Laboratory data

YNi2B2C (300 K) by measurement -> elastic constant C66 142 GPa
Y (hexagonal, 298 K) by measurement -> elastic constant C66 24.7 GPa
BiB3O6 (α, 298 K) by measurement -> elastic constant C66 59 GPa
Zr (P63/mmc, hcp, 1073 K) by measurement -> elastic constant C66 12.5 GPa
In (tetragonal, adiabatic, 298 K) by measurement -> elastic constant C66 12.1 GPa
BeO by measurement -> elastic constant C66 163 GPa
Mg2SiO4 (forsterite, 298 K) by measurement -> elastic constant C66 80.88 GPa
Al71Ni16Co13 (decagonal quasicrystal (S1-type superstructure)) by measurement -> elastic constant C66 88.45 GPa
KH2PO4 (tetragonal) by measurement -> elastic constant C66 6 GPa
RbH2PO4 by measurement -> elastic constant C66 3.56 GPa
Be by measurement -> elastic constant C66 132.8 GPa
NaCl (Fm-3m, NaCl type) by measurement -> elastic constant C66 12.8 GPa
CaCO3 (aragonite) by measurement -> elastic constant C66 42.7 GPa
PbMoO4 (293 K) by measurement -> elastic constant C66 35.4 GPa
KAlSi3O8 (monoclinic, monoclinic, unique axis along z) by measurement -> elastic constant C66 23.8 GPa
TiO2 (tetragonal) by measurement -> elastic constant C66 189 GPa
RbH2AsO4 by measurement -> elastic constant C66 4.31 GPa
U (α, adiabatic, 298 K) by measurement -> elastic constant C66 74.33 GPa
Sn (tetragonal, 293 K) by measurement -> elastic constant C66 22.7 GPa
KAlSi3O8 (microcline, 298 K) by measurement -> elastic constant C66 36.1 GPa
NaNH4SeO4(H2O)2 (293 K) by measurement -> elastic constant C66 5.23 GPa
NaBi(MoO4)2 (scheelite type) by measurement -> elastic constant C66 35.76 GPa
CdSe (hexagonal, class 6mm) by measurement -> elastic constant C66 14 GPa
BaSO4 (baryte) by measurement -> elastic constant C66 27.8 GPa
Bi2Te3 (R-3m, 300 K) by measurement -> elastic constant C66 23.35 GPa
Sn (tetragonal, adiabatic, 293 K) by measurement -> elastic constant C66 22.65 GPa
Sn (tetragonal, adiabatic, 298 K) by measurement -> elastic constant C66 22.7 GPa
ScAlO3 (orthorhombic perovskite, orthorhombic axes, Pbnm setting) by measurement -> elastic constant C66 163 GPa
MgSiO3 (enstatite, 298 K) by measurement -> elastic constant C66 82 GPa
UPt3 (P63/mmc, hexagonal, 300 K) by measurement -> elastic constant C66 83.7 GPa
SiO2 (low-temperature quartz, constant electric field, 298 K) by measurement -> elastic constant C66 40.5 GPa
GaN (P63mc, α, wurtzite, from (C11-C12)/2, 300 K) by measurement -> elastic constant C66 116 GPa